SiO2 (P3221, α-quartz) was studied experimentally, and its Poisson's ratio equals 0.08.
As measured, Mo (bcc, 298 K) is found to have a Poisson's ratio of 0.3.
Pt (isotropic solid, 293 K) was studied experimentally, and its Poisson's ratio equals 0.39.
As measured, Fe2O3 (hematite, isotropic polycrystalline average) is found to have a Poisson's ratio of 0.28.